Experiment gives Fe3C (cementite) a density of 7.6 g/cm³.
Experiments find that Ba4LaGe3SbSe13 (calculated from X-ray cell) has a density of 5.3 g/cm³.
Experiment gives BP (F-43m, zincblende) a density of 3 g/cm³.
Experiment gives K0.5Na0.5NbO3 (ceramic, theoretical density) a density of 4.5 g/cm³.
Experiment gives Fe0.76Yb2.16S4 (Fd-3m, spinel, X-ray density, quenched sample) a density of 5.9 g/cm³.
Experiment gives Nd2Ge2O7 a density of 6.2 g/cm³.
Experiments find that Cs2UO4 (tetragonal, 298 K) has a density of 6.6 g/cm³.
Experiment gives Li (given as specific gravity) a density of 0.53 g/cm³.
Experiments find that K4Cu8Ge3S12 (cubic, X-ray density) has a density of 3 g/cm³.
Experiments find that Zn2B6O11(H2O)3.5 (powder) has a density of 2.8 g/cm³.
Experiments find that MoAl5 has a density of 4 g/cm³.
Experiment gives LiSi (I41/a) a density of 1.9 g/cm³.
Experiments find that Fe (specific gravity, water at 0 C = 1) has a density of 7.8 g/cm³.
Experiments find that SmCoO3 (perovskite, from unit-cell volume) has a density of 8 g/cm³.
Experiments find that Be4Si2O7(OH)2 (bertrandite) has a density of 2.6 g/cm³.
Experiment gives EuGeS3 (triclinic, calculated from X-ray cell) a density of 4.2 g/cm³.
Experiment gives In2Te3 (300 K) a density of 5.8 g/cm³.
Experiments find that PbI2 (specific gravity) has a density of 6.2 g/cm³.
Experiments find that OsO2 (P42/mnm, rutile, directly measured density) has a density of 11 g/cm³.
Experiments find that SmCl(OH)2 (P21/m, X-ray density) has a density of 4.9 g/cm³.
Experiment gives MnO2 (pyrolusite) a density of 4.9 g/cm³.
Experiments find that NiSO4(H2O)6 (C2/c, nickel-hexahydrite) has a density of 2 g/cm³.
Experiment gives Al2O3 (ceramic, electronic substrate) a density of 3.9 g/cm³.
Experiment gives MoBe22 a density of 2.5 g/cm³.